KMnF3 (perovskite-type) by measurement -> unit cell a = 4.182 Å
NH4HgCl2(SCN) by measurement -> unit cell c = 9.198 Å
Mn3Zn0.96N (polycrystal, M_PTE antiferromagnetic, tetragonal, magnetic cell, 2 x cubic a, 80 K) by measurement -> unit cell c = 7.773 Å
In1.8Sb0.2S3 (trigonal, γ-In2S3 type, 298 K) by measurement -> unit cell a = 3.831 Å, c = 9.049 Å
CeCrB4 (298 K) by measurement -> unit cell a = 5.974 Å, b = 11.53 Å, c = 3.536 Å
ZrB2 (P6/mmm, C32) by measurement -> unit cell a = 3.169 Å, c = 3.532 Å
(Ca0.04Na0.54K0.01)(Mg3.01Fe2.35Fe0.14Al1.37Mn0.03Ti0.02Li0.02Cr0.02)(Si5.95Al2.05)O22(OH)2 (gedrite) by measurement -> unit cell a = 18.601 Å, b = 17.839 Å, c = 5.284 Å
Sr0.9Ba0.1CuO2 (P4/mmm, infinite layer) by measurement -> unit cell a = 3.922 Å, c = 3.43 Å
Pb2CdWO6 (monoclinic) by measurement -> unit cell a = 4.16 Å, b = 4.07 Å, c = 4.16 Å
Mn2O3 (Ia-3, bixbyite) by measurement -> unit cell a = 9.419 Å
LuBO3 (R-3c, calcite, 298 K) by measurement -> unit cell a = 4.91 Å, c = 16.21 Å
Mg2P2O7 by measurement -> unit cell a = 13.28 Å, b = 8.36 Å, c = 9.06 Å
In0.25MoSe2 (P63/mmc) by measurement -> unit cell a = 3.291 Å, c = 12.929 Å
SrNb2O6 (monoclinic) by measurement -> unit cell a = 11.02 Å, b = 7.73 Å, c = 5.6 Å
Pb16Sb18S43 by measurement -> unit cell a = 45.4 Å, b = 8.29 Å, c = 21.3 Å
Y2C3 (I-43d, Pu2C3 type, cubic) by measurement -> unit cell a = 8.214 Å